NaGaGe3Se8 (monoclinic, congruent, approximate) by measurement -> melting point 702 °C
MoCl5 by measurement -> melting point 188 °C
NaTaCl6 by measurement -> melting point 470 °C
ICl (α) by measurement -> melting point 27.3 °C
HgGa2Se4 (incongruent) by measurement -> melting point 870 °C
Y2O3 by measurement -> melting point 2432 °C
Zr by measurement -> melting point 1860 °C
Li by measurement -> melting point 179.4 °C
Li2CdGeS4 (on heating, residual flux present, possibly incongruent) by measurement -> melting point 892 °C
Ca2SiO4 (congruent) by measurement -> melting point 2130 °C
Ba(ReO4)2 by measurement -> melting point 799 °C
Na2SO4(H2O)10 (Glauber salt, hydrate dissolving in its water of hydration) by measurement -> melting point 32 °C